Reported measurements

Researchers measured SbI3 (R-3, BiI3 type) and found that its melting point is 444 K.
Researchers measured Fe (α) and found that its melting point is 1811 K.